- SmFeO3 (Pnma, powder, orthorhombic perovskite, for Fe, 77 K): hyperfine field (measured) 55.6 T